Experimental results

Sr2FeReO6 (I4/m, tetragonal double perovskite, measured at 0.1 T) | lab-measured | Curie temperature 401 K
FeRh (Pm-3m, CsCl, of the high-temperature ferromagnetic phase, roughly equiatomic alloy) | lab-measured | Curie temperature 675 K
ErFe1.2Mn0.8 (Fd-3m, powder, C15 (MgCu2 type)) | lab-measured | Curie temperature 225 K
LuFe10Si2 (I4/mmm, ThMn12 type) | lab-measured | Curie temperature 540 K
La4Ba2Cu2O10 | lab-measured | Curie temperature 5.2 K
Pr2Co7B3 (P6/mmm) | lab-measured | Curie temperature 340 K
EuFe2P2 (I4/mmm, ThCr2Si2 type, Eu sublattice, Fe non-magnetic, for Eu) | lab-measured | Curie temperature 29 K
La0.8Sr0.2Co0.85Al0.15O3 (R-3c, polycrystal, rhombohedral perovskite, from inverse magnetization extrapolation at 0.1 T, cluster-glass-like ferromagnet) | lab-measured | Curie temperature 100 K
FeMnGe (ferromagnetic to paramagnetic; ferrimagnetic at lower temperature) | lab-measured | Curie temperature 385 K
CeCo4B | lab-measured | Curie temperature 282 K
Y2Fe11.05Co5.95 | lab-measured | Curie temperature 810 K
Yb2Fe14B | lab-measured | Curie temperature 524 K
Sc3.12In | lab-measured | Curie temperature 7 K
PuGe2 (I41/amd, ThSi2 type) | lab-measured | Curie temperature 35 K
Nd0.5Sr0.5MnO3 | lab-measured | Curie temperature 250 K
HoFe0.4Mn1.6 (P63/mmc, powder, C14 (MgZn2 type)) | lab-measured | Curie temperature 62 K
Fe79P13B8 (amorphous, splat-cooled foil, nominal composition) | lab-measured | Curie temperature 616 K
Y2.97Ho0.03Fe5O12 (polycrystal, garnet) | lab-measured | Curie temperature 560 K
NpNiGa5 (ferromagnetic below this, canted antiferromagnetic below 18 K) | lab-measured | Curie temperature 30 K
Fe23C3B3 (Fm-3m, Cr23C6 type) | lab-measured | Curie temperature 742 K
LuFe2 | lab-measured | Curie temperature 610 K
ErRh4B4 (reentrant superconductor) | lab-measured | Curie temperature 0.96 K
HgCr2Se4 (Fd-3m, spinel) | lab-measured | Curie temperature 106 K
Tb (P63/mmc, hcp, transition from helical antiferromagnet) | lab-measured | Curie temperature 222 K